Pb2SiS4 (monoclinic) by measurement -> monoclinic angle β 109 °
Hg3CrO4S2 (edoylerite, monoclinic) by measurement -> monoclinic angle β 119 °
V2CsP5O16 by measurement -> monoclinic angle β 111 °
Ca3(PO4)2 (α) by measurement -> monoclinic angle β 126 °